CsCuCl3 (fit above 418 K Jahn-Teller transition, corrected for Van Vleck paramagnetism, in the basal plane) was studied experimentally, and its Curie-Weiss temperature equals 32 K.
TbIr2Si2 (P4/nmm, CaBe2Ge2 type) was studied experimentally, and its Curie-Weiss temperature equals 13 K.